Measured properties

ThC (cubic, 298 K) was studied experimentally, and its standard entropy equals 58 J/(mol K).
As measured, MnSiO3 (rhodonite, 298.15 K) is found to have a standard entropy of 102.5 J/(mol K).
As measured, Al2SiO5 (P-1, kyanite, 298 K) is found to have a standard entropy of 82.86 J/(mol K).
As measured, CrN (carlsbergite, 298 K) is found to have a standard entropy of 37.7 J/(mol K).
SrCl2(H2O)1 (298 K) was studied experimentally, and its standard entropy equals 172 J/(mol K).
As measured, Al2SiO5 (298 K) is found to have a standard entropy of 93.8 J/(mol K).
H3BO3 (sassolite, 298 K) was studied experimentally, and its standard entropy equals 88.74 J/(mol K).
Cr2O3 (eskolaite, 298 K) was studied experimentally, and its standard entropy equals 81 J/(mol K).
As measured, SnO (298 K) is found to have a standard entropy of 56.7 J/(mol K).
As measured, BaO (298.15 K) is found to have a standard entropy of 72.05 J/(mol K).
As measured, CaO (Fm-3m, lime, 298.15 K) is found to have a standard entropy of 37.75 J/(mol K).
As2O3 (claudetite, 298.15 K) was studied experimentally, and its standard entropy equals 113.37 J/(mol K).
As measured, P (solid made of P4 molecules, 298.15 K) is found to have a standard entropy of 41.09 J/(mol K).
ZnBr2 (298 K) was studied experimentally, and its standard entropy equals 136 J/(mol K).
As measured, Ca(NO3)2(H2O)3 (298 K) is found to have a standard entropy of 310 J/(mol K).
Bi2(SeO3)3 (uncertainty 38, not a recommended value, 298.15 K) was studied experimentally, and its standard entropy equals 392 J/(mol K).
OsO4 (white, 298 K) was studied experimentally, and its standard entropy equals 167.8 J/(mol K).
As measured, HgI2 (red, tetragonal, 298 K) is found to have a standard entropy of 176.6 J/(mol K).
As measured, TeI (α, 298 K) is found to have a standard entropy of 108.77 J/(mol K).
As measured, NaIO3(H2O) is found to have a standard entropy of 162.3 J/(mol K).
As measured, Ta5Si3 (298 K) is found to have a standard entropy of 280.75 J/(mol K).
CdO (monteponite, 298.15 K) was studied experimentally, and its standard entropy equals 54.8 J/(mol K).
As measured, SbCl3 (298.15 K) is found to have a standard entropy of 183.97 J/(mol K).
GaAs (F-43m, zincblende, 298.15 K) was studied experimentally, and its standard entropy equals 64.2 J/(mol K).